formula, source, bond length [Å]
"H2O (ice, nearest oxygen-oxygen distance, for O-O)", experimental, 2.76
"Ce4.8Ga3.2 (P4/ncc, Ba5Si3 type, for Ce-Ce)", experimental, 3.396
"FeOCl (FeOCl type, for Fe-Cl)", experimental, 2.37
"Ca5Si6O16(OH)2 (clinotobermorite 9 A, MDO2 polytype, average over Ca-O polyhedra, refined structure, for Ca-O)", experimental, 2.453
"TlCl (Fm-3m, NaCl type (B1), for Tl-Cl)", experimental, 3.16
"K3Mn(CN)6 (P21/c, MDO2 monoclinic, Mn-C(3), shortest of three, for Mn-C)", experimental, 1.981
Hg2Cl2 (for Hg-Cl), experimental, 2.43
"SrSi (Cmcm, CrB type (CaSi isotype), for Si-Si)", experimental, 2.52
"BiVO4 (pucherite, shortest Bi-O distance, for Bi-O)", experimental, 2.2
"SiO2 (P3221, α-quartz, mean over SiO4 tetrahedron, for Si-O)", experimental, 1.609
"LuRuB2 (orthorhombic LuRuB2 type, within metal plane, for Lu-Lu)", experimental, 3.1
"Co2Al9 (average over Co-Al contacts, for Co-Al)", experimental, 2.47
"Ti5O9 (P-1, triclinic, mean of Ti(2) octahedron, for Ti-O, 298 K)", experimental, 1.996
"KGe (cP64, Ge(1)-Ge(1) within tetrahedra, for Ge-Ge)", experimental, 2.57
"K2Mo8O16 (Mo(1)-Mo(2'), regular clusters, for Mo-Mo)", experimental, 2.596
"SrF2 (cubic, for Sr-F)", experimental, 2.512
"CaBr2 (rutile type, other two of the six M-X bonds, for Ca-Br)", experimental, 2.914
"HfF4 (mean over the coordination shell, for Hf-F)", experimental, 2.094
"Nd2CuO4 (within the CuO2 sheet, for Cu-O)", experimental, 1.973
NbS3 (for Nb-Nb), experimental, 3.04
CdSb (for Sb-Sb), experimental, 2.81
"NaMnHP2O7 (shortest Na-O distance, for Na-O)", experimental, 2.32
"VOSO4(H2O)3 (short vanadyl V=O bond, for V-O)", experimental, 1.576
"FeSb2O4 (P42/mbc, schafarzikite, shorter of two Sb-O distances, for Sb-O)", experimental, 1.92